composition & method & electron mobility [cm²/(V s)] \\
\hline
GaAs (film, epitaxial sputtered film, high resistivity, 300 K) & experiment & 5000 \\
InAs (2.1e+16 carriers per cm³, 77 K) & experiment & 48300 \\
GaAs (film, 6.3e+14 carriers per cm³, Sn-doped, MBE layer on (100) GaAs, 77 K) & experiment & 89000 \\
C60 (fullerite, drift) & experiment & 0.5 \\